formula, source, hyperfine field [kOe]
"FeOOH (akaganéite (β), highest-field of three fitted sextets, for Fe, 4 K)", experimental, 486
"Fe (metallic iron standard, for Fe)", experimental, 331